Measured properties

By experiment, one obtains for Be a work function of 480 kJ/mol.